Reported measurements

Task: give the experimental result for Nb2C (298 K).
Answer: formation enthalpy -45.4 kcal/mol

Task: give the experimental result for CaI2 (298 K).
Answer: formation enthalpy -128.3 kcal/mol

Q: What formation enthalpy has been measured for Ni(IO3)2(H2O)2 (II, 298 K)?
A: -263.9 kcal/mol.

Task: give the experimental result for OsO4 (white form, 298 K).
Answer: formation enthalpy -91.7 kcal/mol

Task: give the experimental result for GdCl3(H2O)6 (298 K).
Answer: formation enthalpy -684.24 kcal/mol

Q: What formation enthalpy has been measured for CrCl2 (orthorhombic, 298 K)?
A: -94.5 kcal/mol.

Q: What formation enthalpy has been measured for Mn3O4 (I, 298 K)?
A: -331.4 kcal/mol.

Q: What formation enthalpy has been measured for CeO2 (Fm-3m, CaF2 type, 298 K)?
A: -260.5 kcal/mol.

Q: What formation enthalpy has been measured for Cr7C3 (298 K)?
A: -43 kcal/mol.

Task: give the experimental result for CrO3 (orthorhombic, 298 K).
Answer: formation enthalpy -137 kcal/mol

Task: give the experimental result for BN (powder, 298 K).
Answer: formation enthalpy -60.7 kcal/mol

Q: What formation enthalpy has been measured for CsBr (298 K)?
A: -94.3 kcal/mol.

Q: What formation enthalpy has been measured for Th(OH)I3(H2O)10 (298 K)?
A: -952.4 kcal/mol.

Q: What formation enthalpy has been measured for CaO (heat of oxidation per mole of metal)?
A: -152 kcal/mol.

Task: give the experimental result for Li2CO3.
Answer: formation enthalpy -290.1 kcal/mol

Q: What formation enthalpy has been measured for Eu2O3 (298 K)?
A: -412.4 kcal/mol.